formula	magnetic order (experimental)
CrAs	antiferromagnetic
Sm2Fe17N3	ferromagnetic
DyRh2Si2	antiferromagnetic
Fe2TiO4	antiferromagnetic